| compound | bond length [Å], measured |
|---|---|
| NiBr2(H2O)2 (monoclinic, for Ni-Br) | 2.6 |
| Bi2Mo3O12 (α, average of the two shorter bonds in the MoO4 tetrahedron, for Mo-O) | 1.72 |
| Rb6Mo24Se26 (R-3, within Mo(4) triangle, for Mo-Mo) | 2.655 |
| Cu(H2O)6SiF6 (six equal Cu-O distances, for Cu-O) | 2.07 |
| Mg2SiO4 (Pnma, forsterite, Si-O(3) bond, for Si-O, 298 K) | 1.635 |
| Sm2O3 (Ia-3, Mn2O3 type, mean distance, six-coordinate metal, for Sm-O) | 2.32 |
| K2Mo8O16 (Mo(2)-O(7), regular clusters, for Mo-O) | 2.055 |
| Co2SiO4 (olivine, mean of six, M2 site, for Co-O) | 2.142 |